Table 8. Band gap of some solids
Material	$E_g$ (eV)
YCu₂	0
Cu₃YTe₃	0.72